In the laboratory, WSi2 shows a resistivity of 54.9 μΩ cm.
According to lab measurements, Ag (300 K) has a resistivity of 1.587 μΩ cm.
According to lab measurements, W (residual resistivity subtracted, 200 K) has a resistivity of 3.22 μΩ cm.
In the laboratory, Cd (291 K) shows a resistivity of 7.57 μΩ cm.
In the laboratory, Fe0.942Si0.058 (grain-oriented, 3 wt% Si, 298 K) shows a resistivity of 47 μΩ cm.
In the laboratory, Hf (ideal, residual resistivity subtracted, 80 K) shows a resistivity of 5.4 μΩ cm.
According to lab measurements, Be (99.99 wt% pure, in the basal plane, 293 K) has a resistivity of 3.22 μΩ cm.
According to lab measurements, Nb (298 K) has a resistivity of 15 μΩ cm.
According to lab measurements, Pt (Fm-3m, fcc, 298 K) has a resistivity of 10.58 μΩ cm.
According to lab measurements, Au (bulk metal) has a resistivity of 2.21 μΩ cm.
In the laboratory, Y5Si3 (293 K) shows a resistivity of 102 μΩ cm.
In the laboratory, Mn (293 K) shows a resistivity of 144 μΩ cm.